Values from experiment

Experiments find that RhAs2 (CoSb2 type) has a density of 8.09 g/cm³.
Experiment gives Mo6Se8 (rhombohedral Chevrel phase) a density of 6.81 g/cm³.